Ag (film, at 200 nm, thin film deposited in vacuum) | lab-measured | extinction coefficient 1.2
Tl (film, at 640 nm) | lab-measured | extinction coefficient 2.8
VO2 (film, at 633 nm, metallic state, at transition, 341 K) | lab-measured | extinction coefficient 0.41
TiO2 (film, at 1000 nm) | lab-measured | extinction coefficient 0.00025